Experimental results

Ca2CuAl(AsO4)(AsO3(OH))2(OH)2(H2O)5 (joteite) by measurement -> unit cell a = 6.05 Å, b = 10.23 Å, c = 12.91 Å
CuFe4(SO4)6(OH)2(H2O)20 (cuprocopiapite) by measurement -> unit cell a = 7.31 Å, b = 18.15 Å, c = 7.25 Å
Pu (monoclinic, 294 K) by measurement -> unit cell a = 6.18 Å, b = 4.82 Å, c = 10.97 Å
Mg2(UO2)(CO3)3(H2O)18 (bayleyite) by measurement -> unit cell a = 26.56 Å, b = 15.26 Å, c = 6.5 Å
Ca(UO2)(CO3)2(H2O)3 (metazellerite) by measurement -> unit cell a = 9.72 Å, b = 18.23 Å, c = 4.96 Å
Ce0.8Sm0.2O1.9 (Fm-3m, fluorite) by measurement -> unit cell a = 5.44 Å
Bi2O3 (P-4b2, β) by measurement -> unit cell a = 10.95 Å, c = 5.63 Å
PuC2 (fcc KCN type, high-temperature phase) by measurement -> unit cell a = 5.7 Å
CoSbS (pararammelsbergite type, 298 K) by measurement -> unit cell a = 5.83 Å
LaFe11.4Si1.6 (Fm-3c, NaZn13 type, low-temperature ferromagnetic state, near Curie temperature) by measurement -> unit cell a = 11.52 Å
K0.26WO3 (P63, hexagonal tungsten bronze) by measurement -> unit cell a = 7.39 Å, c = 7.51 Å
YBa2Cu3O6.9 (orthorhombic) by measurement -> unit cell a = 3.82 Å, b = 3.89 Å, c = 11.68 Å
MnBr2 (P-3m1, CdI2 type) by measurement -> unit cell c = 6.27 Å
Bi14PbNb8WO45 (Aurivillius m=1.5, orthorhombic) by measurement -> unit cell a = 5.45 Å, b = 5.46 Å, c = 20.84 Å
K3Ni2F7 (I4/mmm, Sr3Ti2O7 type) by measurement -> unit cell a = 4.01 Å, c = 21.07 Å
Rh0.50Re0.50 (P63/mmc, hcp, prepared in H2 at 600 C) by measurement -> unit cell a = 2.73 Å, c = 4.36 Å
N2 (Pa-3, α) by measurement -> unit cell a = 5.64 Å
TlCN (Pm-3m) by measurement -> unit cell a = 3.99 Å
Mn2AsO4(OH) (sarkinite) by measurement -> unit cell a = 12.78 Å, b = 13.6 Å, c = 10.21 Å
Ca2FeReO6 (monoclinic double perovskite) by measurement -> unit cell a = 5.39 Å, b = 5.52 Å, c = 7.65 Å
Cd (P63/mmc, hexagonal close packing) by measurement -> unit cell a = 2.96 Å
Ba8(Fe2S4)7 by measurement -> unit cell a = 7.78 Å, c = 39.03 Å
IrMnSb (F-43m, C1_b half-Heusler, 298 K) by measurement -> unit cell a = 6.16 Å
LiH (Fm-3m, rock salt) by measurement -> unit cell a = 4.08 Å